Experiments find that V3Si (Pm-3n, A15, Cr3Si type) has a Vickers or Knoop hardness of 14.71 GPa.
Experiment gives TaN (ε) a Vickers or Knoop hardness of 10.89 GPa.